Reported measurements

compound, source, thermal conductivity [W/(m K)]
"Al2O3 (ceramic, typical matrix material value)", lab-measured, 30
Co (700 K), lab-measured, 61.6
"KCl (at 0 or 20 C, 293 K)", lab-measured, 7.1
Fe (1500 K), lab-measured, 32.1
"AgBr (cubic, 250 K)", lab-measured, 1.11
"MgO (ceramic, 99.5% purity, density 3508 kg/m3, 300 K)", lab-measured, 48.4
"MgO (ceramic, 373 K)", lab-measured, 36.2
"KY(WO4)2 (undoped, along b)", lab-measured, 2.7
Fe0.9897Al0.0103, lab-measured, 54
"Al23O27N5 (ceramic, AlON, 300 K)", lab-measured, 12.6
"Al2O3 (ceramic, 99.6% alumina, grain size below 1.2 um, 373 K)", lab-measured, 26.6
Ag6.5Sb6.5Ge37Te50 (300 K), lab-measured, 1.6